Experimental results

[experimental] U (Im-3m, γ, for Nb, 1053 to 1353 K): activation energy of diffusion = 39.7 kcal/mol
[experimental] Mo (for Nb, 2173 to 2548 K): activation energy of diffusion = 108 kcal/mol
[experimental] Zr (Im-3m, polycrystal, β, for V, 1143 to 1473 K): activation energy of diffusion = 45.8 kcal/mol
[experimental] Ag (for Ag): activation energy of diffusion = 45.9 kcal/mol